Laboratory data

| formula | work function [eV], experimental |
|---|---|
| Ba (bcc) | 2.5 |
| Fe ((111) face, α) | 4.81 |
| Cu (typical value) | 4.6 |
| Cd | 4.1 |
| LaB6 ((100) face, Richardson work function, 1200 to 1650 K) | 2.86 |
| ZnS | 5.4 |
| In | 4.06 |
| Pt ((111) face) | 5.93 |